Laboratory data

| formula | magnetic order, experimental |
|---|---|
| Ce2O3 | antiferromagnetic |
| ErRh4B4 (P42/nmc, CeCo4B4 type) | ferromagnetic |
| CoS2 (Pa-3, bulk) | ferromagnetic |
| FeGaO3 | ferrimagnetic |
| U2Co11 | ferromagnetic |
| MnFe2O4 (Fd-3m, spinel, described as inverse spinel) | ferrimagnetic |
| CaFe3Si2O8(OH) (P21/c, ilvaite, monoclinic) | antiferromagnetic |
| SmNi3CuB (metamagnetic transition at lower temperature) | ferromagnetic |
| NiMnSb (half-Heusler) | ferromagnetic |
| Y1.1Gd1.3Yb0.6Al0.6Ga0.1Fe4.3O12 (Ia-3d, garnet) | ferrimagnetic |
| CsNiCl3 (quasi-one-dimensional) | antiferromagnetic |
| Cr2WO6 (P42/mnm, trirutile, 4.2 K) | antiferromagnetic |